{"formula": "Fe4N (γ')", "source": "measured", "Curie temperature [K]": 761}
{"formula": "Gd(Co0.60Fe0.40)2 (Laves phase)", "source": "measured", "Curie temperature [K]": 710}
{"formula": "YFe3H5", "source": "measured", "Curie temperature [K]": 545}
{"formula": "Cu2MnIn (Heusler)", "source": "measured", "Curie temperature [K]": 500}
{"formula": "TmOs2Si2", "source": "measured", "Curie temperature [K]": 1}
{"formula": "VBO3", "source": "measured", "Curie temperature [K]": 32.5}
{"formula": "Eu2TiO4 (I4/mmm, K2NiF4 type)", "source": "measured", "Curie temperature [K]": 7.8}
{"formula": "YFe2H4 (nominal hydrogen content)", "source": "measured", "Curie temperature [K]": 308}
{"formula": "Pr2(Co0.25Fe0.75)17", "source": "measured", "Curie temperature [K]": 739}
{"formula": "Tb3Al2", "source": "measured", "Curie temperature [K]": 190}
{"formula": "Nd2Co9.8Fe4.2B", "source": "measured", "Curie temperature [K]": 965}
{"formula": "EuS", "source": "measured", "Curie temperature [K]": 16.7}
{"formula": "Tb (ferromagnetic to antiferromagnetic transition)", "source": "measured", "Curie temperature [K]": 220}
{"formula": "Ni0.35Zn0.65Fe2O4 (Fd-3m, ceramic, spinel)", "source": "measured", "Curie temperature [K]": 430}
{"formula": "Li0.5Fe2.5O4 (spinel, approximate)", "source": "measured", "Curie temperature [K]": 940}
{"formula": "La0.5Bi0.5Fe0.5Cr0.5O3 (perovskite, approximate, uncompensated weak ferromagnet, disordered Fe/Cr)", "source": "measured", "Curie temperature [K]": 450}
{"formula": "BaFe12O19 (ceramic, commercial permanent-magnet material)", "source": "measured", "Curie temperature [K]": 720}
{"formula": "SmZn", "source": "measured", "Curie temperature [K]": 125}
{"formula": "Fe0.799Zn0.201 (solid solution)", "source": "measured", "Curie temperature [K]": 925}
{"formula": "PuP", "source": "measured", "Curie temperature [K]": 125}
{"formula": "CsMn0.5Ni0.5F3 (6H)", "source": "measured", "Curie temperature [K]": 63}
{"formula": "Ni0.76Fe0.24 (76% Ni-24% Fe)", "source": "measured", "Curie temperature [K]": 862}
{"formula": "Ni0.97W0.03", "source": "measured", "Curie temperature [K]": 400}
{"formula": "TbNi1.01Al1.01", "source": "measured", "Curie temperature [K]": 47}